Values from experiment

- GaAs (n-type, NH4OH:H2O cleaned, as-deposited contact, with Au): Schottky barrier for electrons (experimental) 0.82 eV
- CdTe (vacuum-cleaved surface, with Pt, 298 K): Schottky barrier for electrons (experimental) 0.76 eV
- Si (n-type, approximate typical value, thin silicide layer forms at interface, with Ta): Schottky barrier for electrons (experimental) 0.59 eV
- GaAs ((110) face, n-type, metal deposited as atoms, Fermi level below CBM, with Co, 298 K): Schottky barrier for electrons (experimental) 0.67 eV
- InP ((100) face, In-stabilized (4x2) surface, with Ag): Schottky barrier for electrons (experimental) 0.43 eV
- GaN (graphene contact, with C): Schottky barrier for electrons (experimental) 1.2 eV
- GaAs ((110) face, n-type, CE surface, with Ag, 300 K): Schottky barrier for electrons (experimental) 0.91 eV
- Si ((111) face, (1x1) interface, laterally homogeneous, with Ag): Schottky barrier for electrons (experimental) 0.76 eV
- Ge (n-type, highest reported value, with Al, 300 K): Schottky barrier for electrons (experimental) 0.48 eV
- Ga2O3 (C2/m, (-201) face, β, Ni/Au contact on epitaxial layer, ideality factor 1.3, with Ni, 298 K): Schottky barrier for electrons (experimental) 1.1 eV
- Si (with Ni, 300 K): Schottky barrier for electrons (experimental) 0.66 eV
- SiC (P63mc, 6H, after sintering up to 750 C, with Pt): Schottky barrier for electrons (experimental) 1.3 eV
- Si ((111) face, flat-band, (7x7) interface structure, n-type 1.7e15 cm-3, with Ag, 298 K): Schottky barrier for electrons (experimental) 0.71 eV
- InP (n-type; average where reported values spread, with Ag, 300 K): Schottky barrier for electrons (experimental) 0.54 eV
- SiC (P63mc, film, (0001) face, 4H, n-type, as deposited, with Mo): Schottky barrier for electrons (experimental) 1.1 eV
- InP ((110) face, n-type, clean UHV-cleaved surface, with Mn): Schottky barrier for electrons (experimental) 0.35 eV